{"formula": "LiGaO2 (β, orthorhombic, along b)", "source": "experimental", "linear thermal expansion coefficient [10⁻⁶/K]": 11}
{"formula": "Nb2C0.86 (298 K)", "source": "experimental", "linear thermal expansion coefficient [10⁻⁶/K]": 7}
{"formula": "Be (P63/mmc, hcp, 273 to 373 K)", "source": "experimental", "linear thermal expansion coefficient [10⁻⁶/K]": 12}
{"formula": "BaZr0.9Y0.1O3 (perovskite, oxygen-deficient (O3-delta), in vacuum, 373 to 1123 K)", "source": "experimental", "linear thermal expansion coefficient [10⁻⁶/K]": 8.8}
{"formula": "VC (293 to 1273 K)", "source": "experimental", "linear thermal expansion coefficient [10⁻⁶/K]": 6.25}
{"formula": "FeMnSiO4 (olivine, along c, 293 to 1273 K)", "source": "experimental", "linear thermal expansion coefficient [10⁻⁶/K]": 13.1}
{"formula": "BaAl2Si2O8 (C2/c, celsian)", "source": "experimental", "linear thermal expansion coefficient [10⁻⁶/K]": 4}
{"formula": "Si3N4 (P63, β, along c, 273 to 1273 K)", "source": "experimental", "linear thermal expansion coefficient [10⁻⁶/K]": 3.72}
{"formula": "Ce0.5Yb0.5O1.75 (Fm-3m, fluorite, 293 to 1473 K)", "source": "experimental", "linear thermal expansion coefficient [10⁻⁶/K]": 12.32}
{"formula": "Ba0.5Sr0.5Co0.8Fe0.2O3 (mean above room temperature)", "source": "experimental", "linear thermal expansion coefficient [10⁻⁶/K]": 19.9}
{"formula": "NH4Cl (salammoniac, 298 K)", "source": "experimental", "linear thermal expansion coefficient [10⁻⁶/K]": 62}
{"formula": "SiC (ceramic, hot-pressed, 2% B4C additive, Ceradyne 146I, 773 K)", "source": "experimental", "linear thermal expansion coefficient [10⁻⁶/K]": 3.89}
{"formula": "VO2 (P42/mnm, rutile, high-temperature, along a, 339 to 360 K)", "source": "experimental", "linear thermal expansion coefficient [10⁻⁶/K]": 4.87}
{"formula": "Ti (polycrystal, commercially pure, wrought, 293 to 588 K)", "source": "experimental", "linear thermal expansion coefficient [10⁻⁶/K]": 9.2}
{"formula": "Mg (P63/mmc, hcp, 873 K)", "source": "experimental", "linear thermal expansion coefficient [10⁻⁶/K]": 36.3}
{"formula": "(Mg0.30Fe0.68Ca0.02)2Si2O6 (orthopyroxene, mean from room temperature, along a)", "source": "experimental", "linear thermal expansion coefficient [10⁻⁶/K]": 13.5}